Measured properties

V3Si | experimental | Debye temperature 330 K